{"formula": "Ni (for Ni-Ni)", "source": "experimental", "bond length [Å]": 2.49}
{"formula": "MgF2 (rutile type, four of the six M-X bonds, for Mg-F)", "source": "experimental", "bond length [Å]": 1.994}
{"formula": "Mo1.01Ti0.59Cr0.59Fe0.39Ni0.21Al0.22B2 (P4/mbm, tetragonal, U3Si2 type, for B-B)", "source": "experimental", "bond length [Å]": 1.73}
{"formula": "KF (Fm-3m, NaCl structure, half the experimental lattice constant, for K-F)", "source": "experimental", "bond length [Å]": 2.67}
{"formula": "BiOCl (for Bi-O)", "source": "experimental", "bond length [Å]": 2.318}
{"formula": "URh2Si2 (I4/mmm, ThCr2Si2 type, for U-Rh)", "source": "experimental", "bond length [Å]": 3.209}
{"formula": "Al3Th (P63/mmc, powder, hexagonal, for Th-Al)", "source": "experimental", "bond length [Å]": 3.15}
{"formula": "FeCr2S4 (Fd-3m, powder, daubreelite, octahedral site, for Cr-S)", "source": "experimental", "bond length [Å]": 2.406}
{"formula": "BaPt(CN)4(H2O)2 (Pt-Pt spacing along chain, for Pt-Pt)", "source": "experimental", "bond length [Å]": 3.16}
{"formula": "SbIS (for Sb-I)", "source": "experimental", "bond length [Å]": 3.11}
{"formula": "Mo2As3 (mC20, As(3) pairs, for As-As)", "source": "experimental", "bond length [Å]": 2.445}
{"formula": "Be2SiO4 (phenacite, mean of four bonds, site Be2, for Be-O)", "source": "experimental", "bond length [Å]": 1.646}
{"formula": "Y2SiO5 (C2/c, monoclinic C2/c, mean, 7-coordinated Y(I) site, for Y-O)", "source": "experimental", "bond length [Å]": 2.308}
{"formula": "FeB (Pnma, FeB type (B27), for B-B)", "source": "experimental", "bond length [Å]": 1.77}
{"formula": "CaSO4(H2O)2 (C2/c, gypsum, mean of eight, including water oxygens, for Ca-O)", "source": "experimental", "bond length [Å]": 2.458}
{"formula": "C (graphite, for C-C, 298 K)", "source": "experimental", "bond length [Å]": 1.423}
{"formula": "WCl4 (shorter, bonding distance of alternating chain, for W-W)", "source": "experimental", "bond length [Å]": 2.688}
{"formula": "Fe3W3C (Fe3W3C type, cF112, Fe(1)-Fe(2), for Fe-Fe)", "source": "experimental", "bond length [Å]": 2.35}
{"formula": "Tl5Ti8Nb18Cl53O12 (mean, inner Cl ligand, for Nb-Cl)", "source": "experimental", "bond length [Å]": 2.455}
{"formula": "Cs0.7Na0.3AlSi2O6(H2O)0.3 (pollucite, mean, 12-coordinated Cs, for Cs-O)", "source": "experimental", "bond length [Å]": 3.48}
{"formula": "LiCrS2 (P-3m1, ordered NiAs type, for Li-S)", "source": "experimental", "bond length [Å]": 2.597}
{"formula": "Rb2Be2Si2O7 (Pnn2, mean, for Be-O)", "source": "experimental", "bond length [Å]": 1.55}
{"formula": "Ni2SnZr (Fm-3m, powder, MnCu2Al type (Heusler), for Ni-Sn)", "source": "experimental", "bond length [Å]": 2.715}
{"formula": "Fe2P2O7 (P1, to bridging oxygen of diphosphate, for P-O, 298 K)", "source": "experimental", "bond length [Å]": 1.58}